Laboratory data

When Se (trigonal) is measured, the band gap is 1.9 eV. Researchers measured NiF2 and found that its band gap is 9.0 eV.